SnSb was studied experimentally, and its unit cell equals a = 6.142 Å.